Experimental results

compound	resistivity (experimental) [μΩ cm]
W (printed as conductivity, 293 K)	5.6
Ca (300 K)	3.3
ZrB2	4.6
Au (at 0 or 20 C, not specified which)	2.4